Reported measurements

By experiment, one obtains for InP (n-type epitaxial layer, with Au) a Schottky barrier for electrons of 0.4 eV.

By experiment, one obtains for Si (bulk Si side of Si/CoSi2/Si, approximate, with CoSi2) a Schottky barrier for electrons of 0.63 eV.